Au2Bi | measured | superconducting temperature 1.9 K
HfNbReTiZr (bcc) | measured | superconducting temperature 5.3 K
LaC2 | measured | superconducting temperature 1.6 K
HgBa2Ca2Cu3O8 (Hg-1223, optimal doping) | measured | superconducting temperature 133 K
Bi (film, thin film deposited below 10 K) | measured | superconducting temperature 6 K
ErBa2Cu3O7 (slightly oxygen deficient) | measured | superconducting temperature 88 K
BTa (Cmcm, B_f) | measured | superconducting temperature 4 K
HgBa2Ca2Cu3O8 (tetragonal) | measured | superconducting temperature 135 K